Experimental results

In the laboratory, FeS (troilite, calculated from X-ray cell) shows a density of 4.8 g/cm³. According to lab measurements, Ca3(PO4)2 (288 to 298 K) has a density of 3.1 g/cm³. According to lab measurements, LiSrAlF6 (P-31c, lightly Cr-doped) has a density of 3.5 g/cm³. In the laboratory, AlCl3 (C2/m, monoclinic, calculated from unit cell) shows a density of 2.5 g/cm³. According to lab measurements, PbI2 (hexagonal, 300 K) has a density of 6.2 g/cm³. In the laboratory, CaSiO3 (wollastonite, at STP) shows a density of 2.9 g/cm³. According to lab measurements, NaCl (Fm-3m, halite, approximate specific gravity) has a density of 2.2 g/cm³. In the laboratory, Al(OH)3 (P21/c, gibbsite, X-ray density) shows a density of 2.4 g/cm³. According to lab measurements, Sb (given as specific gravity) has a density of 6.6 g/cm³. In the laboratory, NaNO3 (298 K) shows a density of 2.2 g/cm³. In the laboratory, MgAl2O4 (theoretical (fully dense)) shows a density of 3.6 g/cm³. According to lab measurements, NiSO4(H2O)6 (tetragonal, 298 K) has a density of 2.1 g/cm³. According to lab measurements, S (orthorhombic, specific gravity of mineral) has a density of 2.1 g/cm³. In the laboratory, Ca2SiO4 (P21/c, β (larnite)) shows a density of 3.4 g/cm³. In the laboratory, LiAlSi2O6 (C2/c, spodumene, specific gravity, natural gem-quality mineral) shows a density of 3.2 g/cm³. According to lab measurements, CsPbBr3 (Pnma, orthorhombic) has a density of 4.9 g/cm³. According to lab measurements, Be (P63/mmc, hcp, 293 K) has a density of 1.8 g/cm³. In the laboratory, Cd4HgS5 (orthorhombic, X-ray density from lattice parameters) shows a density of 5.5 g/cm³. According to lab measurements, Sb2S3 (Pnma, stibnite) has a density of 4.6 g/cm³. In the laboratory, Br2 (orthorhombic) shows a density of 4.1 g/cm³. In the laboratory, Mg (P63/mmc, hcp, solid at melting point, 924 K) shows a density of 1.6 g/cm³. In the laboratory, Sb2O4 (powder, specific gravity, heated at 740-830 C for 21 h) shows a density of 6.6 g/cm³. According to lab measurements, NiFe2O4 (Fd-3m, spinel, 298 K) has a density of 5.4 g/cm³. In the laboratory, SnS2 (P-3m1, berndtite) shows a density of 4.5 g/cm³. In the laboratory, Pt0.9Ir0.1 shows a density of 22 g/cm³. According to lab measurements, Sr4In2N (tetragonal, calculated from X-ray cell) has a density of 4.7 g/cm³. In the laboratory, B4C (ceramic, true density) shows a density of 2.5 g/cm³. In the laboratory, Na2CaAl4Si8O24(H2O)16 (Fd-3m, faujasite, from X-ray cell) shows a density of 1.9 g/cm³. In the laboratory, Fe3O4 (given as specific gravity) shows a density of 5.2 g/cm³. According to lab measurements, Pb0.596Si0.404O1.404 (amorphous, quenched PbO-SiO2 glass) has a density of 6.7 g/cm³. In the laboratory, NaNO2 (orthorhombic, 273 K) shows a density of 2.2 g/cm³. In the laboratory, As (gray, 298 K) shows a density of 5.8 g/cm³.